| formula | hole mobility [cm²/(V s)], experimental |
|---|---|
| InSb (zinc blende) | 1250 |
| Si (film, 9.2e+14 carriers per cm³, p-type, B-doped, epitaxial on Si(100), e-beam evaporated at 800 C, high dislocation density, Hall, 298 K) | 240 |